Measured properties

formula	Young's modulus (experimental) [GPa]
Gd (hexagonal, 298 K)	56.5
NiAl (Pm-3m, B2, 298 K)	184